Q: What resistivity has been measured for Pt (300 K)?
A: 10.9 μΩ cm.

Task: give the experimental result for Zr (350 K).
Answer: resistivity 51.9 μΩ cm

Task: give the experimental result for Al (polycrystal, 77 K).
Answer: resistivity 0.237 μΩ cm

Task: give the experimental result for Au (fcc, 273 K).
Answer: resistivity 2.01 μΩ cm

Task: give the experimental result for Pt (500 K).
Answer: resistivity 18.5 μΩ cm

Q: What resistivity has been measured for Cu57Zr43 (amorphous, metallic glass, 298 K)?
A: 224 μΩ cm.

Q: What resistivity has been measured for TiSi2 (293 K)?
A: 16.9 μΩ cm.

Q: What resistivity has been measured for Rh (273 K)?
A: 4.55 μΩ cm.

Task: give the experimental result for Fe0.452Ni0.548.
Answer: resistivity 45 μΩ cm

Task: give the experimental result for Fe (conductivity, at zero frequency, 298 K).
Answer: resistivity 9.71 μΩ cm

Task: give the experimental result for Ag0.497Pd0.503 (50 wt% Ag, 400 K).
Answer: resistivity 32.4 μΩ cm

Task: give the experimental result for Bi (293 K).
Answer: resistivity 117 μΩ cm

Task: give the experimental result for Ta (1403 K).
Answer: resistivity 61 μΩ cm

Task: give the experimental result for Nb (293 K).
Answer: resistivity 14.7 μΩ cm

Q: What resistivity has been measured for Nb2AlC (300 K)?
A: 29 μΩ cm.

Q: What resistivity has been measured for Ti (298 K)?
A: 45 μΩ cm.

Task: give the experimental result for Ho (293 K).
Answer: resistivity 86.96 μΩ cm

Task: give the experimental result for Fe (293 K).
Answer: resistivity 9.9 μΩ cm

Task: give the experimental result for NbN (fcc).
Answer: resistivity 78 μΩ cm

Task: give the experimental result for Cu (high purity, 298 K).
Answer: resistivity 1.7 μΩ cm

Task: give the experimental result for Cd (ideal, residual resistivity subtracted, 295 K).
Answer: resistivity 7.27 μΩ cm

Q: What resistivity has been measured for Pt0.899Ir0.101 (373 K)?
A: 28 μΩ cm.

Q: What resistivity has been measured for Os (273 K)?
A: 9.66 μΩ cm.

Q: What resistivity has been measured for Nb (273 K)?
A: 15.2 μΩ cm.